Values from experiment

When Ge (for As, 953 K) is measured, the diffusion coefficient is 1e-12 cm²/s.

Researchers measured GaAs (low arsenic pressure, 10:1 GaS:As source, for S, 1133 K) and found that its diffusion coefficient is 2e-13 cm²/s.

Researchers measured KBr (for H2, 953 K) and found that its diffusion coefficient is 0.00023 cm²/s.

When Fe (Im-3m, α (bcc), <10 wt% W, for W, 1673 K) is measured, the diffusion coefficient is 3e-09 cm²/s.

When Ti0.91Cr0.09 (β, intrinsic diffusion, for Cr, 1258 K) is measured, the diffusion coefficient is 3.7e-09 cm²/s.

Researchers measured Ti0.8977Mo0.0599Zr0.0424 (Im-3m, bcc, ternary interdiffusion, main coefficient MoMo, Ti as solvent, for Mo, 1373 K) and found that its diffusion coefficient is 6.45e-10 cm²/s.

When MnO (tracer, oxygen pressure 1e-12 atm, for Mn, 1270 K) is measured, the diffusion coefficient is 2.01e-10 cm²/s.

Researchers measured Si (nitrogen ambient anneal, dislocated silicon, for C, 1073 K) and found that its diffusion coefficient is 1.4e-15 cm²/s.

Researchers measured La0.5Sr0.5MnO3 (perovskite, D*, oxygen-deficient composition, for O, 1173 K) and found that its diffusion coefficient is 3e-12 cm²/s.

Researchers measured YBa2Cu3O7 (film, oxygen-deficient O7-x, x not stated; c-axis oriented film annealed in ozone, for O, 673 K) and found that its diffusion coefficient is 4.2e-15 cm²/s.

When Ti0.8485Zr0.1515 (bcc, impurity diffusion, for Mo, 1473 K) is measured, the diffusion coefficient is 1.47e-08 cm²/s.

Researchers measured La2NiO4 (Ruddlesden-Popper, tracer diffusion coefficient D*, for O, 1073 K) and found that its diffusion coefficient is 1.2e-07 cm²/s.

Researchers measured Mn0.197Ni0.803 (intrinsic (partial) coefficient, for Mn, 1173 K) and found that its diffusion coefficient is 4.62e-11 cm²/s.

Researchers measured FeS (independent of sulphur activity, for Fe, 1073 K) and found that its diffusion coefficient is 1.8e-07 cm²/s.

When CdS (for Se, 1173 K) is measured, the diffusion coefficient is 1.2e-09 cm²/s.

Researchers measured CoFe2O4 (self-diffusion, depends on oxygen pressure, for Fe, 1453 K) and found that its diffusion coefficient is 2.1e-11 cm²/s.